Values from experiment

compound	longitudinal speed of sound (lab-measured) [km/s]
LiIO3 (hexagonal, Hill average of single-crystal elastic constants, 298 K)	3.9
SiC	12
TeO2 (tetragonal, along [110])	4.2
LiF	7.2
Mg0.75Fe0.25Al2O4 (Fd-3m, spinel, Hill average from single-crystal constants)	9.2
SiO2 (polycrystal, α-quartz)	6.1
LiNbO3 (along [100])	6.5
Hg2Cl2 (body-centered tetragonal, along [001], 298 K)	3.3
TlBr (cubic, along [111], 298 K)	2.1
Mg3Al2Si3O12 (pyrope, zero-pressure intercept of fit, preliminary, 298 K)	9.2
Ce	2.3
LiNbO3 (quasi-longitudinal, propagation along y, along y)	6.8
MgSiO3 (R-3, ilmenite, isotropic aggregate (VRH), 298 K)	10
BaTiO3 (ceramic, poled, along poling axis)	5.5
W (cubic, along [110], 298 K)	5.1
Pt (298 K)	4.1